GaP0.2As0.8 is characterized by a band gap of about 1.65 eV.

For SiP₂, the band gap is 2.0 eV.